Band gap
- In0.7Ga0.3As: 0.58 eV
- As: 0.3 eV